Measurements on Fe7Si8O22(OH)2 (grunerite) yield a monoclinic angle β of 101.9 °.

Measurements on Ca1.54Mn1.46Fe(PO4)3 (alluaudite type) yield a monoclinic angle β of 115.67 °.

Measurements on Rb4Ge2Se6 yield a monoclinic angle β of 124.41 °.

By experiment, one obtains for Ta2O5 (ceramic, H-Ta2O5, monoclinic, laser sintered) a monoclinic angle β of 91 °.

Measurements on KNO2 (monoclinic, 238 K) yield a monoclinic angle β of 93.8 °.

By experiment, one obtains for Al(NO3)3(H2O)9 (monoclinic) a monoclinic angle β of 95.68 °.

By experiment, one obtains for Ag2S (monoclinic) a monoclinic angle β of 125.48 °.

By experiment, one obtains for Na3GeS3(OH)(H2O)8 (monoclinic) a monoclinic angle β of 110.72 °.